Experimental results

[lab-measured] TiN (cubic): linear thermal expansion coefficient = 9.95 10⁻⁶/K
[lab-measured] V (286 to 373 K): linear thermal expansion coefficient = 8.3 10⁻⁶/K
[lab-measured] Mg2Al4Si5O18 (cordierite, density 2.51 g/cm3, 298 to 1373 K): linear thermal expansion coefficient = 2.7 10⁻⁶/K
[lab-measured] MgO (ceramic, mean): linear thermal expansion coefficient = 14 10⁻⁶/K
[lab-measured] Al2SiO4F2 (topaz, along a, 298 K): linear thermal expansion coefficient = 4.53 10⁻⁶/K
[lab-measured] Al2SiO5 (sillimanite, along c, 298 to 1073 K): linear thermal expansion coefficient = 4 10⁻⁶/K
[lab-measured] AlN (ceramic, 298 to 873 K): linear thermal expansion coefficient = 4.7 10⁻⁶/K
[lab-measured] Tl2Ba2CuO6 (tetragonal Tl-2201, along c, 20 to 294 K): linear thermal expansion coefficient = 8.3 10⁻⁶/K
[lab-measured] SrF2 (Fm-3m, fluorite, 300 K): linear thermal expansion coefficient = 18.4 10⁻⁶/K
[lab-measured] SrSmCoMnO6 (double perovskite, oxygen-deficient (O6-delta), wide-range average, may include chemical expansion, 298 to 1123 K): linear thermal expansion coefficient = 13.7 10⁻⁶/K
[lab-measured] Sn (β, along c, 273 to 293 K): linear thermal expansion coefficient = 28.99 10⁻⁶/K
[lab-measured] Al (wrought): linear thermal expansion coefficient = 23.1 10⁻⁶/K